Values from experiment

## MnO2 (amorphous, 298 K)
Lab-measured results
formation enthalpy: -117 kcal/mol

## Mn4N (298 K)
Lab-measured results
formation enthalpy: -30.3 kcal/mol

## KF (Fm-3m, NaCl type, 298 K)
Lab-measured results
formation enthalpy: -136.2 kcal/mol

## CdO (298 K)
Lab-measured results
formation enthalpy: -62.2 kcal/mol